- MgSiO3 (perovskite): elastic constant C33 (measured) 485 GPa